[measured] LiNO3: heat of fusion = 27 kJ/mol
[measured] Sn: heat of fusion = 7.1 kJ/mol
[measured] Fe (δ (bcc)): heat of fusion = 14 kJ/mol
[measured] LaBr3 (hexagonal): heat of fusion = 54 kJ/mol